## FeSi2 (film, β, n-type film, epitaxial on Si(111))
Experimental results
ionisation energy: 4.7 eV

## Zn2SnO4
Experimental results
ionisation energy: 7.9 eV

## Ge ((111) face, freshly cleaved surface, threshold equal to work function)
Experimental results
ionisation energy: 4.8 eV

## AgBiI4 (film, cubic)
Experimental results
ionisation energy: 6.3 eV

## KI
Experimental results
ionisation energy: 7.2 eV

## InAs (photothreshold)
Experimental results
ionisation energy: 5.3 eV

## MoO3
Experimental results
ionisation energy: 9.5 eV

## SiO2
Experimental results
ionisation energy: 9.4 eV